Experimental results

## HgSe (F-43m, tiemannite, sphalerite type)
Lab-measured results
unit cell: a = 6.073 Å